In the laboratory, WC (P-6m2, WC type, prism plane, indenter long diagonal perpendicular to [0001], in the basal plane, 298 K) shows a Knoop hardness of 2500 kgf/mm².
According to lab measurements, MgAl2O4 (Fd-3m, ceramic, spinel, Al2O3:MgO ratio 1.04) has a Knoop hardness of 1190 kgf/mm².
In the laboratory, Al2O3 (dense, 298 K) shows a Knoop hardness of 2000 kgf/mm².
In the laboratory, CaCO3 (calcite, on cleavage face) shows a Knoop hardness of 100 kgf/mm².
According to lab measurements, InP (zincblende, 300 K) has a Knoop hardness of 535 kgf/mm².
In the laboratory, SiC (ceramic, α, sintered, 298 K) shows a Knoop hardness of 2800 kgf/mm².
According to lab measurements, Sc2O3 (ceramic, transparent) has a Knoop hardness of 910 kgf/mm².
According to lab measurements, MgO (polycrystal, pressure-sintered Irtran-5) has a Knoop hardness of 640 kgf/mm².